Laboratory data

Q: What standard entropy has been measured for Cr7C3 (298 K)?
A: 200.9 J/(mol K).

Q: What standard entropy has been measured for TiC (298 K)?
A: 24.3 J/(mol K).

Q: What standard entropy has been measured for SnI2 (298 K)?
A: 164.8 J/(mol K).

Task: give the experimental result for Nd (298 K).
Answer: standard entropy 73.7 J/(mol K)

Q: What standard entropy has been measured for PbSO4 (orthorhombic)?
A: 149 J/(mol K).

Task: give the experimental result for Ge (Fd-3m, diamond, 298 K).
Answer: standard entropy 31.2 J/(mol K)

Task: give the experimental result for Mg (hcp, 298 K).
Answer: standard entropy 32.7 J/(mol K)

Q: What standard entropy has been measured for CrS (hexagonal)?
A: 65 J/(mol K).

Q: What standard entropy has been measured for Tl2O3 (cubic, 298 K)?
A: 135 J/(mol K).

Task: give the experimental result for HgS (298 K).
Answer: standard entropy 82.4 J/(mol K)

Q: What standard entropy has been measured for HgO (red, 298 K)?
A: 70.29 J/(mol K).

Q: What standard entropy has been measured for Nb (Im-3m, bcc, 298 K)?
A: 36.46 J/(mol K).

Task: give the experimental result for Ga2O3 (298 K).
Answer: standard entropy 84.97 J/(mol K)

Q: What standard entropy has been measured for Cr7C3 (hexagonal, 298 K)?
A: 201 J/(mol K).

Q: What standard entropy has been measured for Na2Mo2O7 (orthorhombic, 298 K)?
A: 250.6 J/(mol K).

Q: What standard entropy has been measured for Na2S (298 K)?
A: 97.1 J/(mol K).

Task: give the experimental result for SrHfO3 (298 K).
Answer: standard entropy 113 J/(mol K)

Q: What standard entropy has been measured for Li2SO4(H2O) (298 K)?
A: 163.6 J/(mol K).

Task: give the experimental result for Al2SiO5 (kyanite, 298 K).
Answer: standard entropy 84.5 J/(mol K)

Q: What standard entropy has been measured for BeF2 (quartz type, 298 K)?
A: 53.35 J/(mol K).

Task: give the experimental result for CoCO3 (hexagonal, 298 K).
Answer: standard entropy 87.9 J/(mol K)

Q: What standard entropy has been measured for Fe2O3 (hematite, 298 K)?
A: 87.4 J/(mol K).

Task: give the experimental result for Ag2SO4 (298 K).
Answer: standard entropy 200.4 J/(mol K)

Task: give the experimental result for TeCl4 (298 K).
Answer: standard entropy 209.2 J/(mol K)